Q: What unit cell has been measured for KNa2CeSi8O19(H2O)5 (AV-5)?
A: a = 9.58 Å, b = 24.05 Å, c = 9.7 Å.

Q: What unit cell has been measured for AgAl11O17 (P63/mmc, powder, beta-alumina, 773 K)?
A: a = 5.62 Å, c = 22.6 Å.

Task: give the experimental result for URe2 (P63/mmc, MgZn2 type, high-temperature form).
Answer: unit cell a = 5.43 Å, c = 8.56 Å

Q: What unit cell has been measured for CoAgPO4?
A: a = 9.52 Å, b = 5.57 Å, c = 6.57 Å.

Task: give the experimental result for PuP (fcc).
Answer: unit cell a = 5.66 Å

Q: What unit cell has been measured for Fe4Be3Si3O12S (danalite, approximate, natural mineral)?
A: a = 8.2 Å.

Task: give the experimental result for SrFe0.5Ti0.5O3 (Fm-3m, powder, cubic perovskite, doubled cell, annealed in nitrogen, 298 K).
Answer: unit cell a = 7.82 Å

Task: give the experimental result for Ni53Mn23.5Ga23.5 (polycrystal, 7M martensite, orthorhombic, melt-spun ribbon annealed 1 h at 1073 K, 298 K).
Answer: unit cell a = 6.08 Å, b = 5.78 Å, c = 5.53 Å